[measured] Fe0.879Si0.121 (6.5 wt% Si, approximate composition, 298 K): magnetic anisotropy constant = 0.02 MJ/m³
[measured] Ni0.8025Fe0.1602Mo0.0373 (K1, annealed, 298 K): magnetic anisotropy constant = 0.00077 MJ/m³
[measured] Mn0.57Ni0.20Fe2.23O4 (K1, 290 K): magnetic anisotropy constant = -0.0028 MJ/m³
[measured] Y1.0Lu0.7Sm0.5Ca0.8Ge0.8Fe4.2O12 (Ia-3d, film, garnet, uniaxial growth-induced Ku, (111) epitaxial film, along [111]): magnetic anisotropy constant = 0.0036 MJ/m³